Measured properties

formula & method & melting point [K] \\
\hline
H3PO3 & experiment & 347 \\
MgSiO3 & experiment & 1830 \\
HfO2 (cubic) & experiment & 3070 \\
InI & experiment & 638 \\
K2Ti6O13 (fibrous crystals) & experiment & 1640 \\
WBe2 (P63/mmc, C14 Laves) & experiment & 2520 \\
Na (cubic) & experiment & 371 \\
Na2Ca3Si6O16 & experiment & 1320 \\
InSb & experiment & 795 \\
Al3Fe (monoclinic) & experiment & 1420 \\
GaP (under 35 bar phosphorus vapour pressure) & experiment & 1740 \\
TiSi2 (orthorhombic) & experiment & 1810 \\